KMnF4(H2O) (C2/c setting, 298 K) was studied experimentally, and its unit cell equals a = 13.891 Å.